{"formula": "V7O13 (P-1, Magnéli phase, triclinic, V1-V3 sites, in chain, metallic phase, for V-V, 298 K)", "source": "experimental", "bond length [Å]": 3}
{"formula": "Fe3(SO4)4(H2O)14 (P-1, roemerite, Fe(1)-O(11), Fe2+ site, for Fe-O)", "source": "experimental", "bond length [Å]": 2.1}
{"formula": "Bi2Ga4O9 (Pbam, shortest Ga-O, to bridging O in Ga2O7 unit, for Ga-O)", "source": "experimental", "bond length [Å]": 1.8}
{"formula": "(NH4)2SnCl6 (for Sn-Cl)", "source": "experimental", "bond length [Å]": 2.4}
{"formula": "MgAl2O4 (spinel, mean over octahedral site, for Al-O)", "source": "experimental", "bond length [Å]": 1.9}
{"formula": "TiSi2 (Fddd, C54, between adjacent layers, for Ti-Si)", "source": "experimental", "bond length [Å]": 2.5}
{"formula": "CsHSeO4 (mean Se-O to non-hydroxyl oxygen, for Se-O)", "source": "experimental", "bond length [Å]": 1.6}
{"formula": "(NH4)2CuCl4 (distorted K2NiF4 type, short bonds of 4+2 coordination, for Cu-Cl)", "source": "experimental", "bond length [Å]": 2.3}
{"formula": "Pd (cF4, for Pd-Pd, 298 K)", "source": "experimental", "bond length [Å]": 2.8}
{"formula": "BiOCl (P4/nmm, PbFCl type, four halogens in same layer, for Bi-Cl)", "source": "experimental", "bond length [Å]": 3.1}
{"formula": "ZnO (film, single bond along threefold axis, for Zn-O, along c)", "source": "experimental", "bond length [Å]": 2}
{"formula": "CuAlO2 (R-3m, delafossite, for Al-O)", "source": "experimental", "bond length [Å]": 1.9}